silver indium telluride
Band gap: 0.96 eV

silver aluminium selenide
Band gap: 2.55 eV

Ag₂SrGeS₄
Band gap: 1.73 eV

silver monofluoride
Band gap: 2.8 eV